Experimental results

- Pu (I4/mmm, δ', from linear fit to measured data, high purity, for Pu-Pu, 749 K): bond length (experimental) 3.22 Å
- PuOF (CaF2 type, for Pu-(O,F)): bond length (experimental) 2.473 Å
- MnF2 (rutile type, the other two bonds of the octahedron, for Mn-F): bond length (experimental) 2.104 Å
- Bi2S3 (Pnma, bismuthinite, shortest, Bi(2) site to capping S, for Bi-S): bond length (experimental) 2.56 Å